Measured properties

compound	elastic constant C44 (measured) [GPa]
(ZrO2)0.9(Y2O3)0.1 (cubic)	58
NaCl (300 K)	12.79
Si (298 K)	79
CaO (Fm-3m, lime, 298 K)	80.03
BaF2 (frankdicksonite, 298 K)	25.3
Ti0.62V0.38 (Im-3m, bcc, 300 K)	40.8
CaF2 (cubic, 298 K)	35.8
RbF (Fm-3m, NaCl structure, adiabatic, 298 K)	9.25
W (adiabatic, 0 K)	163.1
Er	27.4
CaF2 (273.1 K)	34.09
Ta	82.5
Si3N4 (β, whiskers)	124
MgAl2O4 (Fd-3m, spinel, adiabatic, synthetic crystal, 298 K)	156.22
LiF (573 K)	57.7
Xe (Fm-3m, fcc, adiabatic, low temperature)	2.8
Mg1.8Fe0.2SiO4 (olivine, isothermal, 298 K)	63.7
Sr8Ga16Ge30 (clathrate, 298 K)	37.2
CoO (425 K)	91
Sb (trigonal, 295 K)	39.3
CdSe (hexagonal, 298 K)	13
Nb (bcc)	29
BaTiO3 (cubic, paraelectric phase)	108
(ZrO2)0.8448(Y2O3)0.1552 (cubic, 473 K)	63.5
NaBr (295 K)	9.9
Cu0.518Zn0.482 (298 K)	82.45
U (α, 293 K)	124
Sr8Ga16Ge30 (clathrate, 298 K)	36.1
ZnSe (298 K)	40.6
CsBr (300 K)	7.56
H2O (ice, 250 K)	2.75
Cu (298 K)	75.46